| Crystal | Band gap (eV) |
|---|---|
| Ge38Sb8I8 | 1.16 |
| RuSb | 0 |
| antimony selenide iodide (SbSeI) | 1.7 |
| Na2KSb | 1.0 |